- Na3AlF6 (powder, monoclinic, precipitated at Na:Al:F = 3:1:8): monoclinic angle β (measured) 90 °
- Yb2Si2O7 (powder, β (keiviite)): monoclinic angle β (measured) 102 °